Values from experiment

| compound | cohesive energy [kJ/mol], measured |
|---|---|
| Eu (bcc, atomization enthalpy at 298.15 K, not 0 K, 298.15 K) | 175 |
| Gd (enthalpy of formation of gas atoms at 298 K, 298 K) | 397.5 |
| MnO2 (298 K) | 1299.1 |
| Pb (standard enthalpy of atomization at 298 K, 298 K) | 195.8 |
| Nd (heat of atomisation) | 328 |
| V (enthalpy of atomization at 298 K, from standard state, 298 K) | 514.2 |
| Po (0 K) | 144 |
| Er (standard enthalpy of atomization, 298 K) | 317.1 |
| K (standard enthalpy of atomisation, not 0 K, 298 K) | 89.62 |
| Si (Fd-3m, diamond structure) | 450 |
| Ge (atomisation enthalpy) | 377 |
| K (sublimation energy) | 90 |
| Cs (atomisation enthalpy at 298 K from standard-state element, 298 K) | 76.5 |
| RbF | 717 |
| Bi (standard atomisation enthalpy at 298 K, 298 K) | 210 |
| Fe (enthalpy of atomization) | 406 |
| Sb (standard enthalpy of atomization) | 264 |
| K (enthalpy of atomization from standard state, 298 K) | 90 |
| Si (enthalpy of atomisation at 298 K, 298 K) | 450 |
| Cu (Fm-3m, A1 (fcc), enthalpy of sublimation at 298 K, 298 K) | 336.8 |
| Mo (standard atomization enthalpy) | 651 |
| V (standard atomisation enthalpy at 298 K, 298 K) | 514 |
| Dy (heat of sublimation at 298 K, 298 K) | 290.4 |
| Si (Fd-3m, diamond) | 456 |